- GaSb (F-43m, sphalerite, 298 K): elastic constant C11 (lab-measured) 88.5 GPa
- Cr (adiabatic, 500 K): elastic constant C11 (lab-measured) 346 GPa
- Ga2O3 (β, 298 K): elastic constant C11 (lab-measured) 238 GPa
- Al2MgO4 (Fd-3m, spinel): elastic constant C11 (lab-measured) 279 GPa
- Fe3Si (293 K): elastic constant C11 (lab-measured) 232 GPa
- Al2SiO5 (andalusite): elastic constant C11 (lab-measured) 233.4 GPa
- CaMoO4: elastic constant C11 (lab-measured) 145 GPa
- Bi12SiO20 (sillenite): elastic constant C11 (lab-measured) 129 GPa